| composition | refractive index, measured |
|---|---|
| Lu2SiO5 (0.22% Ce-doped) | 1.8 |
| Ca6Si2O7(OH)6 (P-3, at 589 nm, jaffeite, in the basal plane) | 1.6 |
| Ca2SiO4 (at 589 nm, β (larnite), middle principal value) | 1.7 |
| ZnAs2O4 (P21/c, at 589 nm, leiteite, greatest principal value) | 2 |
| Cs4Ce3(SO4)8(H2O)15 (greatest principal value) | 1.6 |
| Al6O7(SiO3)2 (at 589 nm, middle principal value) | 1.6 |
| BaAl3(AsO4)(SO4)(OH)6 (R-3m, at 589 nm, weilerite, in the basal plane) | 1.7 |
| ScF3 (film, at 650 nm) | 1.5 |
| (NH4)2GeF6 (P-3m1, at 589 nm, trigonal, in the basal plane) | 1.4 |
| ZnF2 (at 589 nm, tetragonal, in the basal plane) | 1.5 |
| CaMg(CO3)2 (at 589 nm, dolomite, natural crystal, in the basal plane) | 1.7 |
| Ca(UO2)2(AsO4)2(H2O)8 (at 589 nm, uranospinite, in the basal plane) | 1.6 |
| Ca2MgSi2O7 (at 589 nm, akermanite, along c) | 1.6 |
| Ca2MgSi2O7 (at 589 nm, akermanite, single value for birefringent crystal) | 1.6 |
| (NH4)2H2P2O7 (at 589 nm, α, orthorhombic, middle principal value) | 1.5 |
| Ba3NaSi2B6O13(OH)7 (at 589 nm, garrelsite, middle principal value) | 1.6 |